By experiment, one obtains for NbN (cubic) a superconducting temperature of 16 K.

By experiment, one obtains for DyBa2Cu3O6.9 (polycrystal, orthorhombic YBa2Cu3O7-d type, approximate, oxygen deficiency about 0.1) a superconducting temperature of 92 K.

By experiment, one obtains for Tl2Ba2Ca2Cu3O10 (polycrystal, Tl-2223, multiphase sample) a superconducting temperature of 122 K.

Measurements on Th (Fm-3m, α, A1) yield a superconducting temperature of 1.38 K.

By experiment, one obtains for YBa2Cu3O6.75 (approximate value) a superconducting temperature of 60 K.

By experiment, one obtains for C (Fd-3m, film, diamond, B-doped, 9.4e20 B per cm3, onset, (111)-oriented polycrystalline) a superconducting temperature of 7.4 K.

By experiment, one obtains for V3(Ga0.994Cd0.006) (Pm-3n, Cr3Si type) a superconducting temperature of 11.2 K.

By experiment, one obtains for Tl2Ba2Ca2Cu3O10 (ceramic, 2223, encapsulated and post-annealed at 750 C, nominal Tl1.7Ba2Ca2.3Cu3Oz, zero resistance) a superconducting temperature of 127 K.

By experiment, one obtains for Tl0.64Pb0.2Bi0.16Sr2Ca2Cu3O9 (ceramic, 1223, diamagnetic transition at 10 Oe; nominal Tl:Pb:Bi ratio, ideal 1223 formula) a superconducting temperature of 122 K.

By experiment, one obtains for SnMo6S8 (Chevrel) a superconducting temperature of 11.8 K.

Measurements on TlBa2CuO4.5 yield a superconducting temperature of 50 K.

Measurements on Sr0.08WO3 (hexagonal tungsten bronze, onset) yield a superconducting temperature of 4 K.

Measurements on CeIr5 (F-43m, AuBe5 type) yield a superconducting temperature of 1.82 K.

By experiment, one obtains for Nb3Si (amorphous) a superconducting temperature of 3.9 K.

By experiment, one obtains for Sn (isotopically enriched, average mass 123.6) a superconducting temperature of 3.654 K.

Measurements on Hg0.8Cr0.2Ba2Ca2Cu3O8.1 (1223, as synthesised, midpoint, nominal composition) yield a superconducting temperature of 92 K.

By experiment, one obtains for AuAl2 a superconducting temperature of 0.1627 K.

By experiment, one obtains for CuS2 a superconducting temperature of 1.56 K.

By experiment, one obtains for TlSrLaCuO5 (P4/mmm, ceramic) a superconducting temperature of 42 K.

Measurements on Tl2Ba2CaCu2O8 (I4/mmm, ceramic, 2212, zero resistance, nominal composition) yield a superconducting temperature of 85 K.

By experiment, one obtains for Pd0.9Pt0.1Te2 (C6) a superconducting temperature of 1.65 K.

By experiment, one obtains for TlBa2Ca2Cu3O8.5 (Tl1223) a superconducting temperature of 110 K.

Measurements on YBa2Cu3O7 (oxygen content given as 7-x) yield a superconducting temperature of 93 K.

By experiment, one obtains for GaHf2 (I4/mcm, C16 (Al2Cu type)) a superconducting temperature of 0.21 K.

Measurements on TlSr2CaCu2O7 (P4/mmm, highest Tc) yield a superconducting temperature of 55 K.

Measurements on LaRhSi3 (I4mm, BaNiSn3 type) yield a superconducting temperature of 2.16 K.

By experiment, one obtains for Tl0.5Pb0.5Sr2Y0.1Ca0.9Cu2O7 (polycrystal) a superconducting temperature of 96 K.

By experiment, one obtains for Mo0.5Re0.5 (P42/mnm, D8b) a superconducting temperature of 7.3 K.

By experiment, one obtains for La0.4Pr1.4Sr0.2CuO4 (K2NiF4 type, approximate) a superconducting temperature of 15 K.

By experiment, one obtains for Ti70Ta30 (polycrystal, cold drawn 99.93%, aged 1 h at 400 C) a superconducting temperature of 7.62 K.

Measurements on MoTe2 (monolayer, Td, exfoliated, encapsulated in h-BN) yield a superconducting temperature of 7.6 K.

By experiment, one obtains for La1.85Sr0.15CuO4 (onset) a superconducting temperature of 41 K.